Reported measurements

In the laboratory, Mn4N (298 K) shows a formation enthalpy of -130 kJ/mol. According to lab measurements, Mg3(PO4)2 (298 K) has a formation enthalpy of -3780 kJ/mol. In the laboratory, CoBr2 shows a formation enthalpy of -232 kJ/mol. In the laboratory, CaBr2 (Pnnm, 298 K) shows a formation enthalpy of -683 kJ/mol. In the laboratory, SO3 (298 K) shows a formation enthalpy of -454 kJ/mol. In the laboratory, Ag2O2 (298.15 K) shows a formation enthalpy of -26 kJ/mol. In the laboratory, Na2Se (average of two measurements, 298.15 K) shows a formation enthalpy of -338 kJ/mol. According to lab measurements, P4O10 (amorphous, glass, 298 K) has a formation enthalpy of -3080 kJ/mol. In the laboratory, NaCN (298 K) shows a formation enthalpy of -90 kJ/mol. In the laboratory, AuBr3 (298 K) shows a formation enthalpy of -54 kJ/mol. According to lab measurements, CdO (amorphous, 298 K) has a formation enthalpy of -239 kJ/mol. In the laboratory, LiNH2 (I-4, tetragonal, 298 K) shows a formation enthalpy of -182 kJ/mol. According to lab measurements, PuF4 (298 K) has a formation enthalpy of -1850 kJ/mol. According to lab measurements, CrO3 (298 K) has a formation enthalpy of -607 kJ/mol. According to lab measurements, NiSb (P63/mmc, NiAs type, 298 K) has a formation enthalpy of -66 kJ/mol. In the laboratory, DyCl2 (298 K) shows a formation enthalpy of -693 kJ/mol. According to lab measurements, CaMg2 (P63/mmc, C14) has a formation enthalpy of -40 kJ/mol. According to lab measurements, Fe3C (298 K) has a formation enthalpy of 25 kJ/mol. In the laboratory, GeSe2 (298.15 K) shows a formation enthalpy of -93 kJ/mol. In the laboratory, RbCl (298 K) shows a formation enthalpy of -431 kJ/mol. According to lab measurements, SrSeO4 (derived via ionic enthalpies, possible systematic error, 298.15 K) has a formation enthalpy of -1150 kJ/mol. According to lab measurements, Ni(NO3)2 (298.15 K) has a formation enthalpy of -415 kJ/mol. According to lab measurements, NaNO3 (298 K) has a formation enthalpy of -467 kJ/mol. In the laboratory, Al2SiO5 (sillimanite, 298 K) shows a formation enthalpy of -2590 kJ/mol. According to lab measurements, LaNi3 has a formation enthalpy of -84 kJ/mol. In the laboratory, KReO4 (298 K) shows a formation enthalpy of -1100 kJ/mol. In the laboratory, MoO2Cl2 (298 K) shows a formation enthalpy of -717 kJ/mol. According to lab measurements, Fe2O3 (α, 298 K) has a formation enthalpy of -823 kJ/mol. According to lab measurements, Th3N4 (298 K) has a formation enthalpy of -1320 kJ/mol. In the laboratory, InP (cubic, 298 K) shows a formation enthalpy of -75 kJ/mol. In the laboratory, BaSrTiO4 shows a formation enthalpy of -2280 kJ/mol. According to lab measurements, P (α, white, relative to red phosphorus V) has a formation enthalpy of 17 kJ/mol.